Laboratory data

composition, source, unit cell
ErBa2Cu3O7 (nominal O7), experimental, a = 3.812 Å